compound, source, heat capacity [J/(mol K)]
Ho (hexagonal), measured, 26.4
"Cs2SO4 (Pnma, II, 298.15 K)", measured, 135.14
Ni (298 K), measured, 26.1
"As (rhombohedral, 298 K)", measured, 24.6
PbF2 (282 K), measured, 73.8
"Ni (Fm-3m, fcc)", measured, 27.5
"Ni (polycrystal, commercial purity (N02200), 298 K)", measured, 26.6
BaS (cubic), measured, 50
PbO2 (298 K), measured, 61.1
"Ag (mean Cp over the temperature range, 288 to 373 K)", measured, 25.3
Al2O3 (273 K), measured, 74.5
MgO (298 K), measured, 36.58
"Ta (from polynomial fit against temperature, 298 K)", measured, 25.053
"Al2SiO5 (sillimanite, 298 K)", measured, 123.72
"Fe3Al2Si3O12 (Ia-3d, almandine, 298 K)", measured, 343.29
Li2BeF4 (298 K), measured, 135.3
"CdS (P63mc, wurtzite, 298 K)", measured, 48.7
"Cu3AsS4 (enargite, natural mineral)", measured, 198.1
CsF (298 K), measured, 50.7
Ga (orthorhombic), measured, 25.8
"Mg (mean over 0 to 100 C, 273 to 373 K)", measured, 25.13
"Al (mean over 0 to 100 C, 273 to 373 K)", measured, 24.8
"Nd2O3 (polycrystal, 291.02 K)", measured, 110.5
"CaCO3 (Pnma, aragonite, mean over range, 273 to 373 K)", measured, 86.45
Th (fcc), measured, 26.23
"S (monoclinic, mean over 0-52 C, free of insoluble S, 273 to 325 K)", measured, 24.27
Na (273 K), measured, 28.01
"KIO3 (γ, 298 K)", measured, 106.1
"As (α (grey, rhombohedral), 298 K)", measured, 25
EuPO4 (298 K), measured, 109.41
Dy2O3 (298 K), measured, 114.26
PbS (298 K), measured, 49.48